Reported measurements

[measured] FeO: density = 5.721 g/cm³
[measured] MnNb2O6 (Pbcn, columbite): density = 5.316 g/cm³
[measured] Mn2(SeO3)3(H2O)3 (P21/c): density = 3.4 g/cm³
[measured] SiO2 (coesite, printed as specific gravity): density = 2.93 g/cm³
[measured] Ni2Si (Pnma, δ): density = 7.27 g/cm³
[measured] LiAlSi2O6 (high-temperature tetragonal spodumene): density = 2.41 g/cm³
[measured] CaAl2Si2O8 (anorthite, 298 K): density = 2.762 g/cm³
[measured] Na11Hg52 (Na11Hg52 type, X-ray density from lattice parameters): density = 12.04 g/cm³
[measured] Be(OH)2 (P21, clinobehoite, measured specific gravity): density = 1.93 g/cm³
[measured] Yb (fcc, 298 K): density = 6.97 g/cm³
[measured] Bi: density = 9.6 g/cm³
[measured] Co2SiO4 (Pnma, olivine, 298 K): density = 4.716 g/cm³
[measured] UO2.10 (Fm-3m, fluorite): density = 11.18 g/cm³
[measured] Li3Sb (β, cubic): density = 3.29 g/cm³
[measured] (NH4)2PtBr6 (297 K): density = 4.265 g/cm³
[measured] Al2O3 (ceramic, 298 K): density = 3.92 g/cm³
[measured] NaCl (halite, from specific gravity): density = 2.17 g/cm³
[measured] NaUF5 (R-3, rhombohedral): density = 5.81 g/cm³
[measured] MgSiO3 (enstatite (orthorhombic), theoretical density from lattice constants): density = 3.21 g/cm³
[measured] KNbO3 (298 K): density = 4.59 g/cm³
[measured] SnTe (solid at the melting point): density = 6.15 g/cm³
[measured] K2PtCl6 (Fm-3m): density = 3.499 g/cm³
[measured] CdSiO3 (rhombic): density = 4.93 g/cm³
[measured] Os (given as specific gravity): density = 22.48 g/cm³
[measured] Cu (fcc, oxygen-free copper, 293 K): density = 8.96 g/cm³
[measured] K4I2O9 (298 K): density = 3.7 g/cm³
[measured] Pb(ReO4)2(H2O)2: density = 5.16 g/cm³
[measured] SrCO3 (orthorhombic): density = 3.785 g/cm³
[measured] Cu2MgSnSe4 (tetragonal, directly measured density): density = 5.188 g/cm³
[measured] SnO2 (cassiterite, specific gravity): density = 7 g/cm³
[measured] ZnSO4(H2O)7 (288 to 298 K): density = 1.97 g/cm³
[measured] SiO2 (P3221, quartz, X-ray density): density = 2.65 g/cm³